Reported measurements

In the laboratory, Fe (Im-3m, bcc, calorimetric) shows a Debye temperature of 432 K.
According to lab measurements, PbMo6S8 has a Debye temperature of 411 K.